Measured properties

## Nd9.5Sn1.8S16 (cubic)
Lab-measured results
unit cell: a = 8.56 Å

## LiFePO4 (powder)
Lab-measured results
unit cell: a = 10.333 Å, b = 6.006 Å, c = 4.703 Å